Experimental results

NH4N(NO2)2 (solid) by measurement -> heat capacity 223 J/(mol K)